Measured properties

[experimental] PuO2 (face-centered cubic, theoretical (X-ray) density): density = 11 g/cm³
[experimental] TaBe12: density = 4.2 g/cm³
[experimental] Al23O27N5 (Alon): density = 3.7 g/cm³
[experimental] MgSO4(H2O)7 (specific gravity at 60/60 F): density = 1.7 g/cm³
[experimental] U (α, 366 K): density = 19 g/cm³
[experimental] YB12 (cubic, theoretical density): density = 3.4 g/cm³
[experimental] MnSO4(H2O)7 (mallardite): density = 1.8 g/cm³
[experimental] KMgCl3(H2O)6 (Pban, carnallite): density = 1.6 g/cm³
[experimental] BaZr2F10 (β): density = 4.3 g/cm³
[experimental] Ca6Mg2(SO4)2(CO3)2Cl4(OH)4(H2O)7 (tatarskite, measured specific gravity): density = 2.3 g/cm³
[experimental] Cu2SiS3 (tetragonal, low-temperature allotrope, 300 K): density = 3.6 g/cm³
[experimental] KZnBP2O8 (monoclinic, calculated from X-ray cell): density = 3 g/cm³